Reported measurements

[experimental] Pb(UO2)2(PO4)2(H2O)4 (at 589 nm, przhevalskite, middle principal value): refractive index = 1.749